{"formula": "Cu3Au (disordered, 800 K)", "source": "experimental", "linear thermal expansion coefficient [10⁻⁶/K]": 21}
{"formula": "Pr2NiO4 (Ruddlesden-Popper, oxygen excess, O4+delta)", "source": "experimental", "linear thermal expansion coefficient [10⁻⁶/K]": 14}
{"formula": "TaC (298 to 1273 K)", "source": "experimental", "linear thermal expansion coefficient [10⁻⁶/K]": 6.3}
{"formula": "Zr (hcp, 298 K)", "source": "experimental", "linear thermal expansion coefficient [10⁻⁶/K]": 5.4}
{"formula": "TiO2 (ceramic, not stated whether mean up to T, 1273 K)", "source": "experimental", "linear thermal expansion coefficient [10⁻⁶/K]": 8}
{"formula": "In0.53Ga0.47As (film, mean of five measurements)", "source": "experimental", "linear thermal expansion coefficient [10⁻⁶/K]": 5.7}
{"formula": "SiO2 (P42/mnm, stishovite, along a, 300 K)", "source": "experimental", "linear thermal expansion coefficient [10⁻⁶/K]": 7.8}
{"formula": "Al2O3 (ceramic, alpha (corundum), 1200 K)", "source": "experimental", "linear thermal expansion coefficient [10⁻⁶/K]": 8.1}
{"formula": "Al2O3 (ceramic, highly dense)", "source": "experimental", "linear thermal expansion coefficient [10⁻⁶/K]": 8}
{"formula": "UN", "source": "experimental", "linear thermal expansion coefficient [10⁻⁶/K]": 9.3}
{"formula": "U0.95Gd0.05O2 (300 K)", "source": "experimental", "linear thermal expansion coefficient [10⁻⁶/K]": 10}
{"formula": "Co (at STP)", "source": "experimental", "linear thermal expansion coefficient [10⁻⁶/K]": 12}